Measured properties

In the laboratory, B (α-tetragonal (tetragonal I), mean between B12 icosahedra, for B-B) shows a bond length of 1.68 Å.
According to lab measurements, CuFe2(SO4)4(H2O)6 (ransomite, mean of four short bonds, for Cu-O) has a bond length of 1.985 Å.
In the laboratory, AlCe (Cmcm, AlCe type, for Al-Al) shows a bond length of 2.65 Å.
According to lab measurements, AgBr (Fm-3m, rock salt, for Ag-Br, 298 K) has a bond length of 2.88 Å.
According to lab measurements, FeAs2 (Pnnm, marcasite/loellingite type, four of the six cation-anion bonds, for Fe-As, 298 K) has a bond length of 2.362 Å.
According to lab measurements, HCrO2 (R-3m, O-O distance across the O-H-O hydrogen bond, for O-O) has a bond length of 2.49 Å.
In the laboratory, TlPO4 (2 shorter bonds of distorted TlO6 octahedron, for Tl-O) shows a bond length of 2.02 Å.
In the laboratory, Mg (hP2, for Mg-Mg, 298 K) shows a bond length of 3.197 Å.